Values from experiment

## MgO (in inert atmosphere, averaged over orientations, 298 K)
Measured results
mean surface energy: 1 J/m²

## MgO (NaCl structure, surface enthalpy)
Measured results
mean surface energy: 1 J/m²

## Bi (523 K)
Measured results
mean surface energy: 0.55 J/m²

## Fe (bcc, 1748 K)
Measured results
mean surface energy: 1.93 J/m²

## Fe (gamma, fcc, approximate, undoped iron, 1623 K)
Measured results
mean surface energy: 2.1 J/m²

## Ni (at the melting point)
Measured results
mean surface energy: 1.81 J/m²

## SiO2 (amorphous, total surface energy (enthalpy), 296 K)
Measured results
mean surface energy: 0.26 J/m²

## ZrO2 (1423 to 2573 K)
Measured results
mean surface energy: 0.77 J/m²

## Pb (high temperature, printed temperature unit doubtful)
Measured results
mean surface energy: 0.62 J/m²

## Au (solid-vapor surface)
Measured results
mean surface energy: 1.485 J/m²

## Bi (513 K)
Measured results
mean surface energy: 0.5 J/m²

## Cu (high temperature, near melting point)
Measured results
mean surface energy: 1.65 J/m²

## NaCl (298 K)
Measured results
mean surface energy: 0.3 J/m²

## CaO (powder, internal surface energy, not surface free energy, 298 K)
Measured results
mean surface energy: 1.31 J/m²

## MgO (1870 K)
Measured results
mean surface energy: 1.1 J/m²

## W (polycrystal, in equilibrium with own vapour, 1773 K)
Measured results
mean surface energy: 3.2 J/m²

## Cu (approximate, 300 K)
Measured results
mean surface energy: 2 J/m²

## Sn (in argon, 490 K)
Measured results
mean surface energy: 0.668 J/m²

## SiO2 (silica)
Measured results
mean surface energy: 0.462 J/m²

## SiO2 (amorphous, 1373 K)
Measured results
mean surface energy: 0.295 J/m²

## Cu (in vacuum, 1173 K)
Measured results
mean surface energy: 1.75 J/m²

## Cr (solid-vapor, at the melting point)
Measured results
mean surface energy: 2.3 J/m²

## Ag (near the melting point)
Measured results
mean surface energy: 1.12 J/m²

## Fe (at high temperature)
Measured results
mean surface energy: 2 J/m²

## Ca3Si2O7(H2O)2 (powder, total surface enthalpy)
Measured results
mean surface energy: 0.386 J/m²

## Au (at high temperature)
Measured results
mean surface energy: 1.35 J/m²

## MgAl2O4 (spinel, surface enthalpy, derived indirectly)
Measured results
mean surface energy: 1.8 J/m²

## Zn (at melting point)
Measured results
mean surface energy: 0.83 J/m²

## Ag (solid-vapor)
Measured results
mean surface energy: 1.13 J/m²

## Ag (crystal-vapor)
Measured results
mean surface energy: 1.14 J/m²

## Fe (solid, in vacuo or inert atmosphere, 1723 K)
Measured results
mean surface energy: 2.3 J/m²

## NaCl (powder, internal surface energy (enthalpy), not free energy, 298 K)
Measured results
mean surface energy: 0.276 J/m²